Experimental results

compound & method & static permittivity \\
\hline
BaLa4Ti4O15 (ceramic, microwave frequency) & experiment & 44.1 \\
BaTiO3 (ceramic, eps33, constant stress (free), poled) & experiment & 1700 \\